Laboratory data

formula, source, band gap [eV]
CdTe (direct), experimental, 1.58
GaN (0 K), experimental, 3.51
Ga0.5In0.5P (film), experimental, 1.86
"BiOCl (P4/nmm, matlockite (PbFCl) type, photoconductivity spectrum, 100 K)", experimental, 3.5
"FeSi2 (direct, optical absorption)", experimental, 0.87